Measured properties

YbNi3Al9 (R32, ErNi3Al9 type, Curie-Weiss fit above 80 K, for Yb, along a) | lab-measured | effective paramagnetic moment 4.5 μB
YbFe4P12 (Im-3, polycrystal, filled skutterudite, Curie-Weiss fit above 70 K, per formula unit, for Yb) | lab-measured | effective paramagnetic moment 3.6 μB
Eu2O3 (for Eu, 180 to 673 K) | lab-measured | effective paramagnetic moment 3.6 μB
(NH4)2VOCl4 (for V, 298 K) | lab-measured | effective paramagnetic moment 1.8 μB
Eu2O3 (for Eu) | lab-measured | effective paramagnetic moment 3.5 μB
SmNi2B2C (fit with temperature-independent term, for Sm) | lab-measured | effective paramagnetic moment 0.59 μB
GdB4 (for Gd, 82 to 300 K) | lab-measured | effective paramagnetic moment 8.1 μB
Fe (bcc, from Curie constant, for Fe) | lab-measured | effective paramagnetic moment 3.2 μB
OsF6 (Curie-Weiss fit, for Os, 297 K) | lab-measured | effective paramagnetic moment 1.5 μB
Pd0.9465Mn0.0535 (polycrystal, fit up to 40 K, for Mn) | lab-measured | effective paramagnetic moment 7.3 μB
La1.85Sr0.15Cu0.95Fe0.05O4 (oxygen content 4-y, for Fe) | lab-measured | effective paramagnetic moment 3.7 μB
Fe0.252Pt0.748 (total moment per Fe atom, includes Pt contribution, for Fe) | lab-measured | effective paramagnetic moment 5.3 μB
LiCrTiO4 (Pnma, powder, ramsdellite, for Cr, 200 to 300 K) | lab-measured | effective paramagnetic moment 3.8 μB
EuFe4Sb12 (filled skutterudite, per formula unit, includes any Fe contribution, for Eu) | lab-measured | effective paramagnetic moment 8.4 μB
NdRh2Ge2 (for Nd) | lab-measured | effective paramagnetic moment 3.8 μB
UIr2Zn20 (for U) | lab-measured | effective paramagnetic moment 3.5 μB